Laboratory data

| composition | unit cell, measured |
|---|---|
| Fe0.675Ni0.325 (Fm-3m, powder, fcc (γ), after annealing, single-phase, 298 K) | a = 3.587 Å |
| LaAl2 (Fd-3m, C15) | a = 8.125 Å |
| LiMn2O4 (spinel) | a = 8.245 Å |
| Na (Im-3m, bcc) | a = 4.24 Å |
| ZrO2 (tetragonal, high-temperature form) | a = 5.085 Å, c = 5.166 Å |
| S (β) | a = 10.926 Å, b = 10.855 Å, c = 10.79 Å |
| Cu2O(SO4) (dolerophanite, 298 K) | a = 9.355 Å, c = 7.628 Å |
| Ba2Ca(B3O6)2 | a = 7.17 Å, c = 17.68 Å |
| CoSe (freboldite) | a = 3.61 Å, c = 5.28 Å |
| BiVO4 (tetragonal scheelite) | a = 5.147 Å, c = 11.722 Å |
| Cd6Nd (Im-3, 1/1 approximant, Tsai-type) | a = 15.605 Å |
| Al4GeO8 | a = 7.67 Å, b = 7.76 Å, c = 2.92 Å |
| La0.1Li0.1NaBa1.8Nb5O15 (orthorhombic tungsten bronze, 298 K) | a = 17.763 Å, c = 7.853 Å |
| ScPO4 (pretulite) | a = 6.574 Å, c = 5.791 Å |
| Mn2Dy8Si6O26 (apatite) | a = 9.33 Å, c = 6.71 Å |
| Sm0.05Sr0.95TiO3 (Pm-3m, ceramic, cubic perovskite, sintered in air, nominal composition, oxygen content not determined, 298 K) | a = 3.914 Å |